Values from experiment

Experiments find that (NH4)2ZnCl4 (298 K) has a density of 1.879 g/cm³. Experiments find that ZrH2 (body-centred tetragonal) has a density of 5.61 g/cm³. Experiment gives LaCl3 (P63/m, hexagonal, Ce-doped) a density of 3.86 g/cm³. Experiments find that LiYF4 (scheelite) has a density of 3.99 g/cm³. Experiment gives VF4 (P21/m) a density of 3.15 g/cm³. Experiment gives NiScSi3 (Amm2, measured density) a density of 4.09 g/cm³. Experiment gives Mn(OH)2 a density of 3.258 g/cm³. Experiments find that Ba1.6PCl0.2 (I-43d, anti-Th3P4 type) has a density of 4.58 g/cm³. Experiment gives Mg (P63/mmc, hcp, 773 K) a density of 1.676 g/cm³. Experiments find that Al2O3 (corundum, 298 K) has a density of 4.022 g/cm³. Experiments find that SnO2 (cassiterite, specific gravity of natural mineral, rounded) has a density of 7 g/cm³. Experiment gives Pt0.552Rh0.448 (293 K) a density of 17.6 g/cm³. Experiment gives Be (hot pressed or extruded) a density of 1.85 g/cm³. Experiment gives Ti (P63/mmc, hcp, 293 K) a density of 4.5 g/cm³. Experiment gives Mn3Al2(SiO4)3 (Ia-3d, spessartine garnet) a density of 4.15 g/cm³. Experiments find that W2C (theoretical (fully dense)) has a density of 17.2 g/cm³.